Experimental results

- Ag (fcc, for Au): activation energy of diffusion (lab-measured) 2.01 eV
- Si (mean of several published measurements, for Tl): activation energy of diffusion (lab-measured) 3.8 eV